Values from experiment

When VO (298.15 K) is measured, the heat capacity is 46 J/(mol K).